Laboratory data

Experiment gives Al2O3 (ceramic, hot pressed, microwave to millimeter-wave) a static permittivity of 9.6.
Experiments find that BaO (at 600 MHz, listed for 248 and 333 K) has a static permittivity of 34.